{"formula": "ZnCO3 (smithsonite, listed as specific gravity)", "source": "measured", "density [g/cm³]": 4.4}